Values from experiment

compound	bulk modulus (experimental) [GPa]
Ne (fcc, low temperature)	1.1
FeTiO3 (ilmenite, isothermal, fitted pressure derivative 8)	170
Mg0.923Si0.923Al0.154O3 (perovskite, K' fixed at 4, argon medium)	224
Th (Fm-3m, fcc)	57.7